How wide is the bandgap in SrCdSiS4? It's 3.61 eV.

The bandgap of PbGa4S7 is about 3.08 eV.

Ba2BiInS5 exhibits a bandgap of approximately 1.55 eV.

Cs2Sn2S6 is known to have a bandgap of 2.44 eV.